Laboratory data

## Na2SO4 (orthorhombic)
Experimental results
elastic constant C12: 30 GPa

## Ar (solid, 80 K)
Experimental results
elastic constant C12: 1.37 GPa

## PbTe (altaite, 298 K)
Experimental results
elastic constant C12: 7.64 GPa

## CuBr (F-43m, sphalerite)
Experimental results
elastic constant C12: 34.9 GPa

## Au (Fm-3m, fcc)
Experimental results
elastic constant C12: 162 GPa

## Ba(NO2)2(H2O)
Experimental results
elastic constant C12: 27.5 GPa

## TiB2 (P6/mmm, hexagonal)
Experimental results
elastic constant C12: 48 GPa

## KH2PO4 (293 K)
Experimental results
elastic constant C12: -4.9 GPa

## KCl (sylvite, 298 K)
Experimental results
elastic constant C12: 6.9 GPa

## Sn (Fd-3m, gray tin, 300 K)
Experimental results
elastic constant C12: 29.3 GPa

## ZnS (cubic, 298 K)
Experimental results
elastic constant C12: 65.34 GPa

## PbS (Fm-3m, rock salt, 300 K)
Experimental results
elastic constant C12: 16.24 GPa

## TiAl (γ)
Experimental results
elastic constant C12: 75 GPa

## CaF2
Experimental results
elastic constant C12: 46.75 GPa

## Na (cubic, 299 K)
Experimental results
elastic constant C12: 6.22 GPa

## KF (cubic, 295 K)
Experimental results
elastic constant C12: 15.2 GPa

## ZrN (Fm-3m, rock salt)
Experimental results
elastic constant C12: 88 GPa

## Mg0.44Fe0.56O (magnesiowustite)
Experimental results
elastic constant C12: 117 GPa

## Cu0.926Al0.074 (α, adiabatic, 298 K)
Experimental results
elastic constant C12: 121 GPa

## CdTe (cubic)
Experimental results
elastic constant C12: 36.8 GPa

## LiH (natural Li isotopes, adiabatic, 298 K)
Experimental results
elastic constant C12: 14.85 GPa

## Al (cubic, 298 K)
Experimental results
elastic constant C12: 61.3 GPa

## Ho
Experimental results
elastic constant C12: 25.6 GPa

## Fe0.951Si0.049 (cubic, adiabatic, 298 K)
Experimental results
elastic constant C12: 134.6 GPa

## Cu0.52Zn0.48 (β)
Experimental results
elastic constant C12: 109.7 GPa

## Ti (hexagonal, 1073 K)
Experimental results
elastic constant C12: 99.6 GPa

## Cu (adiabatic, 293 K)
Experimental results
elastic constant C12: 121.5 GPa

## NaCl
Experimental results
elastic constant C12: 12.69 GPa

## ZnTe (cubic, 298 K)
Experimental results
elastic constant C12: 40.78 GPa

## Ag0.987Cd0.013
Experimental results
elastic constant C12: 92.5 GPa

## C (Fd-3m, diamond, natural isotopic composition (13C fraction 0.01105))
Experimental results
elastic constant C12: 127 GPa

## C (Fd-3m, diamond, type I, 300 K)
Experimental results
elastic constant C12: 125 GPa